How wide is the band gap in Bi2O3 (α)? It's 2.85 eV.

How wide is the band gap in B2O3? It's approximately 9.0 eV.